formula, source, unit cell
"Mn2SiO4 (tephroite, Pbnm setting)", lab-measured, "a = 4.862 Å, b = 10.62 Å, c = 6.221 Å"